What is the band gap of Nb3Se4? It has none, as it is a metal.

Nb3As is metallic, so its band gap is 0 eV.

NbNi2Sn is a metallic conductor, and has no band gap.

What is the band gap of ZrNb6? It has none, as it is a metal.